Measured properties

| compound | density [g/cm³], experimental |
|---|---|
| Mg3Si4O10(OH)2 (talc, printed as specific gravity) | 2.8 |
| KBi(WO4)2 (calculated from the unit cell) | 7.51 |
| P (yellow (white), 293 K) | 1.82 |
| Sc (hex) | 2.99 |
| Ca2B6O11(H2O)5 (colemanite) | 2.42 |
| Cu8SiS6 (orthorhombic, calculated from X-ray cell) | 5.15 |
| Co (ε, hexagonal) | 8.85 |
| BaCO3 (witherite, listed as specific gravity) | 4.29 |
| Ag2.66Hg2Sn1.34Se6 (orthorhombic, calculated from X-ray lattice parameters) | 6.914 |
| Al23O27N5 (ceramic) | 3.67 |
| Be3Al2Si6O18 (beryl, synthetic emerald, flux grown) | 2.65 |
| C (amorphous, film, sputtered carbon, 5% sp3) | 2.2 |
| Co3(AsO4)2(H2O)8 (monoclinic, 298 K) | 3 |
| InPO4 (orthorhombic) | 4.828 |
| CaMg(CO3)2 (R-3, dolomite, printed as specific gravity) | 2.9 |
| AlN (ceramic, sintered substrate, about 99% dense) | 3.24 |